Laboratory data

According to lab measurements, ICl (α, first of two non-equivalent molecules, for I-Cl) has a bond length of 2.37 Å.